## Sb (at 546 nm, native antimony, R1, lower principal reflectance, in air)
Measured results
reflectance: 74.4 %

## Pd3Sb (at 540 nm, stibiopalladinite)
Measured results
reflectance: 54.6 %

## Au (at 2000 nm, electrolytic gold, polished)
Measured results
reflectance: 96.8 %

## Ag3Hg (at 589 nm, luanheite, hexagonal, R1 of anisotropic section)
Measured results
reflectance: 64.9 %

## FeS2 (pyrite, white light, in air, reference standard)
Measured results
reflectance: 54.5 %

## Cr (film, at 400 nm, freshly evaporated)
Measured results
reflectance: 58 %

## MgAl2O4 (at 1000 nm, spinel, natural mineral, mean of measurements)
Measured results
reflectance: 7.2 %

## Ag3SbS3 (R3c, at 400 nm, pyrargyrite, R2, higher of two polarised reflectances)
Measured results
reflectance: 41 %

## V7S8 (P3221, at 650 nm, eliopoulosite, Re' (partly extraordinary), natural, about 6% Ni, Fe, Co, Mo for V)
Measured results
reflectance: 44.2 %

## Fe (at 600 nm, polished)
Measured results
reflectance: 57 %

## As (at 650 nm, ordinary ray, read from dispersion curve, natural mineral, in the basal plane)
Measured results
reflectance: 44 %

## PbCl2 (at 23000 nm, residual-ray band)
Measured results
reflectance: 10.2 %

## Bi (at 1000 nm, native bismuth, unpolarised, mean of many mineral grains)
Measured results
reflectance: 69.2 %

## Pb4FeSb6S14 (at 1000 nm, jamesonite, mean over grains, unpolarised, in air)
Measured results
reflectance: 27.4 %

## Sb2S2O (at 640 nm, kermesite, R2, maximum of bireflectance pair)
Measured results
reflectance: 28.2 %

## Ag4Pd3Te4 (at 640 nm, sopcheite, R2 of anisotropic polished section)
Measured results
reflectance: 45.6 %